formula & method & core-level binding energy [eV] \\
\hline
La0.6Sr0.4CoO3 (O 1s, unreduced oxide, lattice oxygen, for O) & experiment & 529.7 \\
Ta (4d3/2, for Ta) & experiment & 237.9 \\
Pt(OH)4 (4f7/2, for Pt) & experiment & 74.6 \\
Al (2p, metallic, used as calibration standard, for Al) & experiment & 72.7 \\
Cr (L3 (2p3/2), relative to Fermi level, for Cr) & experiment & 574 \\
Pd (3d3/2, for Pd) & experiment & 340.6 \\
ZrO2 (amorphous, film, 1s, for O) & experiment & 530.2 \\
I (4s, for I) & experiment & 186 \\
Ag0.49Au0.51 (3p3/2, for Ag) & experiment & 573 \\
SnO2 (P42/mnm, cassiterite, 3d5/2, C 1s at 284.80 eV, for Sn) & experiment & 487.04 \\
Yb (3p1/2, for Yb) & experiment & 2173 \\
FeSO4 (2p, in transfer film on steel, for S) & experiment & 168.8 \\